Laboratory data

[experimental] Be (hexagonal): superconducting temperature = 0.024 K
[experimental] Cd (polycrystal, transition midpoint, preliminary experiment): superconducting temperature = 0.52 K
[experimental] TmNi2B2C: superconducting temperature = 10 K
[experimental] AsPd5: superconducting temperature = 0.46 K
[experimental] Hg0.15Pb0.85 (approximate): superconducting temperature = 6.8 K
[experimental] LaNiBN (synthesized at high pressure): superconducting temperature = 4.1 K
[experimental] EuBaSrCu3O7 (maximum value): superconducting temperature = 88 K
[experimental] La1.85Ba0.15CuO4 (hole-doped): superconducting temperature = 30 K
[experimental] GdBa2Cu3O7: superconducting temperature = 92 K
[experimental] In0.913Pb0.087: superconducting temperature = 4.2 K
[experimental] Tl2Ba2Ca2Cu3O10 (polycrystal, Tl-2223, zero resistance): superconducting temperature = 118 K
[experimental] Ti0.5Nb0.2Ta0.3 (bcc, quenched alloy, approximate value): superconducting temperature = 8.9 K
[experimental] NaFe0.95Co0.05As: superconducting temperature = 18 K
[experimental] Na2Ba6Si46 (Pm-3n, powder, type I clathrate, approximate; compressed powder, varies with Na/Ba content): superconducting temperature = 4 K
[experimental] RhZr2 (CuAl2 type): superconducting temperature = 11 K
[experimental] Bi2Sr2CaCu2O8 (overdoped with excess oxygen, hole concentration p = 0.193): superconducting temperature = 83 K
[experimental] Cl3Mo6Se5 (R-3, Mo6PbS8 type): superconducting temperature = 5.7 K
[experimental] YBa2Cu3O6.98 (film, resistive onset, oxygen content inferred from c): superconducting temperature = 89 K
[experimental] DyBa2Cu3O7 (film, oxygen-deficient O7-x, MBE film on SrTiO3): superconducting temperature = 89 K
[experimental] SmBa2Cu3O7 (transition midpoint): superconducting temperature = 94 K
[experimental] B2RuY (LuRuB2 type (oP16)): superconducting temperature = 7.8 K
[experimental] Bi1.6Pb0.4Sr2Ca2Cu3O10 (ceramic, (Bi,Pb)-2223, no NiO added, nominal composition, oxygen deficient): superconducting temperature = 107 K
[experimental] Ba4BiPb2TlO12 (ceramic, Meissner onset, 5 G field): superconducting temperature = 11 K
[experimental] (Ni0.33Zr0.67)0.90Cu0.10 (amorphous): superconducting temperature = 2.1 K
[experimental] UPt3 (polycrystal, in 0.5 T magnetic field): superconducting temperature = 0.35 K
[experimental] HfV2 (Fd-3m, C15): superconducting temperature = 9 K
[experimental] YBa2Cu3O7 (bulk): superconducting temperature = 93 K
[experimental] Sr0.2MoS2 (intercalated layer structure): superconducting temperature = 5.6 K
[experimental] Pb (zero magnetic field): superconducting temperature = 7.2 K
[experimental] Mo0.95Hf0.05C0.75 (Fm-3m, NaCl type): superconducting temperature = 14 K
[experimental] Li0.15Sr2CuO2Br2 (electrochemically Li-intercalated): superconducting temperature = 8 K
[experimental] Zr0.05Nb0.05Mo0.3Re0.3Ru0.3 (I-43m, α-Mn type): superconducting temperature = 5.5 K